Reported measurements

## KH2AsO4 (tetragonal, point group -42m, r41)
Experimental results
Pockels coefficient: 12 pm/V

## GaAs (at 10600 nm, linear coefficient)
Experimental results
Pockels coefficient: 1.5 pm/V

## LiNbO3 (at 633 nm, r22, clamped, absolute value, congruent, 2.5 mol% ZrO2, 298 K)
Experimental results
Pockels coefficient: 3.6 pm/V

## KH2PO4 (at 3390 nm, tetragonal -42m, r63, unclamped)
Experimental results
Pockels coefficient: 9.7 pm/V

## LiNbO3 (at 1000 nm, r13)
Experimental results
Pockels coefficient: 8.6 pm/V

## Sr0.6Ba0.4Nb2O6 (r33, approximate typical value)
Experimental results
Pockels coefficient: 280 pm/V

## Li2B4O7 (at 633 nm, r51, unclamped)
Experimental results
Pockels coefficient: -0.11 pm/V

## LiNbO3 (at 632.8 nm, r33, unclamped, congruent Li/Nb=0.972)
Experimental results
Pockels coefficient: 31 pm/V

## LiTaO3 (at 3390 nm, trigonal 3m, r22, clamped)
Experimental results
Pockels coefficient: 0.3 pm/V

## BaTiO3 (at 546 nm, r51, clamped (high frequency))
Experimental results
Pockels coefficient: 820 pm/V

## SiO2 (point group 32, r41, clamped)
Experimental results
Pockels coefficient: 0.1 pm/V

## KNbO3 (at 632.8 nm, mm2, r23, unclamped)
Experimental results
Pockels coefficient: 6 pm/V

## Se (at 10600 nm, trigonal, r11, unclamped, approximate, large uncertainty from crystal quality)
Experimental results
Pockels coefficient: 2.5 pm/V

## BaTiO3 (tetragonal, r33)
Experimental results
Pockels coefficient: 97 pm/V

## LiTaO3 (at 632.8 nm, r13, unclamped, congruent Li/Ta=0.946)
Experimental results
Pockels coefficient: 8.1 pm/V

## KNbO3 (at 632.8 nm, r223 (r23), clamped)
Experimental results
Pockels coefficient: 7.1 pm/V

## KH2PO4 (at 656 nm, r41, unclamped)
Experimental results
Pockels coefficient: 8.6 pm/V

## LiNbO3 (at 633 nm, r22, low frequency 10 kHz, 293 K)
Experimental results
Pockels coefficient: 6.8 pm/V